Band gap
- TlGaSe₂: 1.93 eV
- Tl₂O₃: 1.4 eV